Experimental results

Measurements on Hg2ClO (at 671 nm, terlinguaite, greatest principal value) yield a refractive index of 2.66.

By experiment, one obtains for Ge (at 9000 nm, approximate value) a refractive index of 4.

Measurements on HIO3 (at 1200 nm, α, least principal value) yield a refractive index of 1.8086.

By experiment, one obtains for C (Fd-3m, at 300 nm, diamond, read from a plotted curve) a refractive index of 2.55.

Measurements on SrAl3(PO4)2(OH)5(H2O) (R-3m, at 589 nm, goyazite, natural, Brazil, along c) yield a refractive index of 1.6387.

By experiment, one obtains for LiF (at 193.5 nm) a refractive index of 1.445.

Measurements on SnO2 (typical value, in the basal plane) yield a refractive index of 2.01.

Measurements on Sr0.25Ba0.75Nb2O6 (at 633 nm, tungsten bronze, along c) yield a refractive index of 2.2596.

By experiment, one obtains for BaAl2O4(H2O)2 (at 589 nm, greatest principal value) a refractive index of 1.613.

By experiment, one obtains for LiAlSiO4 (at 589 nm, β-eucryptite, along c) a refractive index of 1.52.

By experiment, one obtains for Cs2SO4 (orthorhombic) a refractive index of 1.5644.

By experiment, one obtains for CaSiO3 (at 589 nm, β, wollastonite, triclinic, least principal value) a refractive index of 1.6144.

Measurements on CaB3O3(OH)5(H2O)4 (at 589 nm, inyoite, greatest principal value) yield a refractive index of 1.52.

By experiment, one obtains for (UO2)3(SO4)2(OH)2(H2O)8 (at 589 nm, zippeite, greatest principal value) a refractive index of 1.765.

By experiment, one obtains for Al2O3 (R-3c, at 116686 nm, sapphire, along c) a refractive index of 3.4625.

Measurements on GaSb (at 10600 nm, 298 K) yield a refractive index of 3.8.